Experimental results

formula	Néel temperature (experimental) [K]
FeOOH (α)	400
Li0.1Mn0.9Se	70